Values from experiment

Q: What refractive index has been measured for Al2Si2O5(OH)4 (at 589 nm, nacrite, middle principal value)?
A: 1.56.

Task: give the experimental result for Ca8(B6O11)3Cl4(H2O)4 (P1, at 589 nm, parahilgardite, greatest principal value).
Answer: refractive index 1.664

Task: give the experimental result for KBO2 (R-3c, at 589 nm, trigonal, in the basal plane).
Answer: refractive index 1.526

Q: What refractive index has been measured for Cu(UO2)2(PO4)2(H2O)12 (I4/mmm, at 589 nm, torbernite, water content not fixed, 8-12 H2O per formula, along c)?
A: 1.582.

Q: What refractive index has been measured for NH4SCN (at 589 nm, middle principal value)?
A: 1.684.

Q: What refractive index has been measured for NaCl (infrared window material)?
A: 1.52.

Task: give the experimental result for Fe2O3 (R-3c, hematite, visible light, approximate average value).
Answer: refractive index 2.9

Q: What refractive index has been measured for As2S3 (amorphous, at 3000 nm)?
A: 2.4161.

Q: What refractive index has been measured for ZnS (F-43m, at 656 nm, zincblende)?
A: 2.3439.

Q: What refractive index has been measured for Nb (at 506 nm)?
A: 2.89.

Q: What refractive index has been measured for (NH4)4Pu(SO4)4(H2O)2 (at 589 nm, greatest principal value)?
A: 1.574.

Task: give the experimental result for H2O (ice, red light).
Answer: refractive index 1.306

Task: give the experimental result for LiNaZrSi6O15 (at 589 nm, zektzerite, natural crystal with some Ti and Hf, greatest principal value).
Answer: refractive index 1.584

Q: What refractive index has been measured for SiO2 (at 198 nm, hexagonal, in the basal plane, 291 K)?
A: 1.6509.

Task: give the experimental result for SiO2 (amorphous, at 190 nm, fused silica).
Answer: refractive index 1.561

Task: give the experimental result for Nb (at 546.1 nm).
Answer: refractive index 3.6

Task: give the experimental result for Ca(UO2)2V2O8(H2O)4 (at 589 nm, tyuyamunite, middle principal value).
Answer: refractive index 1.87

Q: What refractive index has been measured for NH4H2AsO4 (at 589 nm, along c)?
A: 1.5232.

Task: give the experimental result for CaAl3(PO4)2(OH)5(H2O) (R-3m, at 589 nm, crandallite, fibrous natural mineral, in the basal plane).
Answer: refractive index 1.618

Task: give the experimental result for FeSO4(H2O)7 (P21/c, at 589 nm, melanterite, synthetic, least principal value).
Answer: refractive index 1.4713

Task: give the experimental result for LiNbO3 (at 420 nm, along c, 298 K).
Answer: refractive index 2.3038

Task: give the experimental result for MgF2 (film, at 550 nm, evaporated film, substrate at 30 C, packing density 0.72).
Answer: refractive index 1.32

Q: What refractive index has been measured for AlSb (near the band gap, on its long-wavelength side, 300 K)?
A: 3.4.

Q: What refractive index has been measured for LiAlSiO4 (at 589 nm, high eucryptite, hexagonal, least principal value)?
A: 1.52.

Q: What refractive index has been measured for ZrSiO4 (average index, visible light)?
A: 1.94.

Q: What refractive index has been measured for Zn2AsO4(OH) (at 589 nm, middle principal value)?
A: 1.734.

Task: give the experimental result for TiO2 (P42/mnm, rutile).
Answer: refractive index 2.68

Task: give the experimental result for Na2AlSi3O8(OH) (P-1, at 589 nm, ussingite, least principal value).
Answer: refractive index 1.504

Task: give the experimental result for SnO2 (film, at 633 nm, sputtered in Ar and 5% O2, 87.5 nm thick).
Answer: refractive index 1.86

Q: What refractive index has been measured for K3Na(SO4)2 (at 589 nm, glaserite, along c)?
A: 1.4996.

Q: What refractive index has been measured for SiC (α)?
A: 2.85.

Q: What refractive index has been measured for Ca2FeMn3Si6O18 (at 589 nm, middle principal value)?
A: 1.705.